Values from experiment

composition, source, melting point [°C]
MgAl2O4 (Fd-3m), experimental, 2115
W2C (hexagonal), experimental, 2857
"Ti0.68Zr0.32 (Im-3m, β (bcc))", experimental, 1550
"CaWO4 (I41/a, scheelite)", experimental, 1620
Nd (β), experimental, 1016
"Al2O3 (corundum, natural, impure)", experimental, 2050
Fe3Si (approximate), experimental, 1300
Nb5Si3, experimental, 2450
"Sr2AlNbO6 (ceramic, double-cell cubic perovskite, congruent)", experimental, 1790
NH4Al(SO4)2(H2O)12, experimental, 95
Pu, experimental, 638.5
Ce5Ga3 (incongruent), experimental, 830
"NaClO4 (orthorhombic, melt decomposes)", experimental, 482
"Sc2Si2O7 (Ce-doped, congruent)", experimental, 1860
BaCaCl4 (incongruent), experimental, 628
Ba2NaNb5O15, experimental, 1430
K2WO4, experimental, 916
AsI2, experimental, 120
Ru2B3 (hexagonal), experimental, 1550
Ni, experimental, 1450
ReOCl4, experimental, 29
Bi12SiO20 (sillenite), experimental, 895
TiN, experimental, 2945
LaCrO3, experimental, 2450
"Pt3Si (incongruent (peritectic), approximate)", experimental, 870
KMgCl3, experimental, 487
NaI (Tl-doped), experimental, 650
As2S3, experimental, 300
"Th3Si2 (P4/mbm, U3Si2 type, approximate)", experimental, 1850
Cr23C6, experimental, 1520
Na2S2O7, experimental, 405
Nb5Si3 (high-temperature phase), experimental, 2520